When (YS)1.23NbS2 (misfit layer, NbS2 sublattice, C2) is measured, the monoclinic angle β is 92.62 °.

Researchers measured PbZnP2O7 (form I, alpha-Ca2P2O7 type) and found that its monoclinic angle β is 90.02 °.